Values from experiment

Researchers measured Fe (γ, 1273 K) and found that its density is 7.63 g/cm³.